Values from experiment

## KAg(NO3)2 (monoclinic)
Experimental results
melting point: 125 °C